AlP (at the band-gap photon energy) | experimental | refractive index 2.97
ZnS (F-43m, at 700 nm, β, 298 K) | experimental | refractive index 2.3333